Values from experiment

Measurements on Pb (573 K) yield a thermal conductivity of 30 W/(m K).
Measurements on Y3Al5O12 (approximate value) yield a thermal conductivity of 13 W/(m K).
By experiment, one obtains for Al (Fm-3m, fcc, 99.5% commercial purity, 298 K) a thermal conductivity of 222 W/(m K).
Measurements on AlN (ceramic, sintered, density 3.3 g/cm3, 298 K) yield a thermal conductivity of 135 W/(m K).
Measurements on Ni (99.98% pure, 273 to 373 K) yield a thermal conductivity of 79 W/(m K).
Measurements on C (film, diamond, microcrystalline CVD film, double layer, MPACVD, 298 K) yield a thermal conductivity of 950 W/(m K).
By experiment, one obtains for Al2O3 (sapphire, along 36° to c, 77 K) a thermal conductivity of 1100 W/(m K).
By experiment, one obtains for Cu0.706Zn0.294 (273.2 K) a thermal conductivity of 106 W/(m K).
Measurements on Be (373 K) yield a thermal conductivity of 191 W/(m K).
By experiment, one obtains for Ce (γ, fcc, 298 K) a thermal conductivity of 11 W/(m K).
Measurements on Hg (solid, in the basal plane, 196 K) yield a thermal conductivity of 26 W/(m K).
By experiment, one obtains for Al2O3 (R-3c, ceramic, α (corundum), 99.9% alumina, grain size 1-6 um, 373 K) a thermal conductivity of 28 W/(m K).
By experiment, one obtains for Ti (commercially pure, 293 K) a thermal conductivity of 17 W/(m K).
By experiment, one obtains for U0.10Th0.90O2 (500 K) a thermal conductivity of 6.1 W/(m K).
Measurements on Al2O3 (ceramic) yield a thermal conductivity of 26 W/(m K).
Measurements on Nb (100 K) yield a thermal conductivity of 55 W/(m K).